## Mn1.04Pt0.96
Lab-measured results
Néel temperature: 883 K

## Cu3Ho(SeO3)2O2Cl (Pmmn, powder, francisite)
Lab-measured results
Néel temperature: 37 K

## GdCu5
Lab-measured results
Néel temperature: 26 K

## ErNiAl4
Lab-measured results
Néel temperature: 5.8 K

## FeCO3 (R-3c)
Lab-measured results
Néel temperature: 38 K

## MnO
Lab-measured results
Néel temperature: 113 K

## RbCoBr3 (P63/mmc)
Lab-measured results
Néel temperature: 36 K

## Tb (to basal plane spiral)
Lab-measured results
Néel temperature: 230.2 K

## SmNi2B2C
Lab-measured results
Néel temperature: 9.86 K

## Dy3Al5O12
Lab-measured results
Néel temperature: 2.53 K

## CrSe
Lab-measured results
Néel temperature: 285 K

## Tb2S3 (Pnma, α, upper of two successive transitions, Tb1 site orders)
Lab-measured results
Néel temperature: 12.5 K

## U0.95Th0.05Pt3 (approximate, large-moment antiferromagnetic phase)
Lab-measured results
Néel temperature: 7 K

## BaNi2(VO4)2 (approximate onset of long-range order)
Lab-measured results
Néel temperature: 50 K

## HoCoSn (Pnma, TiNiSi type)
Lab-measured results
Néel temperature: 7.8 K

## TbNiC2
Lab-measured results
Néel temperature: 27 K